Measured properties

Experiments find that LiY(WO4)2 (wolframite type) has a density of 6.73 g/cm³.
Experiments find that Er2SiO5 has a density of 6.8 g/cm³.
Experiment gives CaMgB6O11(H2O)11 (inderborite) a density of 2 g/cm³.
Experiments find that PuBr3 has a density of 6.69 g/cm³.
Experiments find that Fe2(SO4)3(H2O)9 (coquimbite, trigonal) has a density of 2.1 g/cm³.
Experiments find that Fe2SiO4 (fayalite) has a density of 4.4 g/cm³.
Experiments find that KAlSi3O8 (microcline, amazonite) has a density of 2.56 g/cm³.
Experiments find that TaSe2 (P-3m1, 1T) has a density of 8.569 g/cm³.